Experimental results

compound & method & volume thermal expansion coefficient [10⁻⁶/K] \\
\hline
NaBr (mean over a range from 273 K) & experiment & 119 \\
PbO (P4/nmm, litharge (tetragonal, B10), 195 to 289 K) & experiment & 55 \\
CaCO3 (R-3c, calcite, 900 K) & experiment & 38.65 \\
Fe3O4 (Fd-3m, magnetite, 843 to 1273 K) & experiment & 50.1 \\